Measured properties

- AlN (P63mc, wurtzite): elastic constant C33 (experimental) 367 GPa
- NH4H2PO4 (KDP type): elastic constant C33 (experimental) 34.02 GPa
- C8.36CoCl2 (stage 2): elastic constant C33 (experimental) 40.19 GPa
- Al2SiO5 (andalusite): elastic constant C33 (experimental) 380 GPa
- Cd (hexagonal, 298 K): elastic constant C33 (experimental) 50.9 GPa
- C28.2SbCl5 (stage 2): elastic constant C33 (experimental) 28.4 GPa
- Mg (hexagonal, adiabatic, 298 K): elastic constant C33 (experimental) 61.7 GPa
- CaMoO4 (I41/a, powellite, 298 K): elastic constant C33 (experimental) 127 GPa
- TiO2 (P42/mnm, rutile): elastic constant C33 (experimental) 469.9 GPa
- Mg2SiO4 (forsterite (olivine), 298 K): elastic constant C33 (experimental) 235 GPa
- Zn (P63/mmc, hcp, 298 K): elastic constant C33 (experimental) 61 GPa
- SiO2 (quartz, adiabatic): elastic constant C33 (experimental) 107 GPa
- CaMoO4 (293 K): elastic constant C33 (experimental) 126 GPa
- La3Ga5SiO14 (P321, langasite): elastic constant C33 (experimental) 261.3 GPa
- (NH4)H2PO4 (tetragonal): elastic constant C33 (experimental) 32.4 GPa
- CaSO4 (anhydrite, 298 K): elastic constant C33 (experimental) 112 GPa
- Ti (hexagonal, adiabatic, 298 K): elastic constant C33 (experimental) 181 GPa
- ZrSiO4 (zircon, nonmetamict, 298 K): elastic constant C33 (experimental) 489.3 GPa
- SiO2 (quartz, average of three determinations, natural quartz, constant field, IRE 1945 axes): elastic constant C33 (experimental) 106.6 GPa
- PbMoO4 (tetragonal 4/m): elastic constant C33 (experimental) 91.7 GPa
- TiB2: elastic constant C33 (experimental) 432 GPa
- MoSi2 (I4/mmm, C11b, 0 K values, 0 K): elastic constant C33 (experimental) 514 GPa
- BeO (bromellite): elastic constant C33 (experimental) 491.6 GPa
- KH2AsO4 (tetragonal): elastic constant C33 (experimental) 48.2 GPa
- KH2PO4 (tetragonal): elastic constant C33 (experimental) 61.8 GPa
- Sr0.5Ba0.5Nb2O6 (tetragonal (4mm)): elastic constant C33 (experimental) 116.6 GPa
- Cd (80 K): elastic constant C33 (experimental) 56 GPa
- Be (hcp, 298 K): elastic constant C33 (experimental) 349 GPa
- HgIn2Te4 (I-42m, defect stannite): elastic constant C33 (experimental) 44.7 GPa
- CdS (P63mc, hexagonal, 298 K): elastic constant C33 (experimental) 93.61 GPa
- ZnO (Li-doped, high resistivity, 800 C annealed): elastic constant C33 (experimental) 210.6 GPa
- AlN (film, c-textured film): elastic constant C33 (experimental) 370 GPa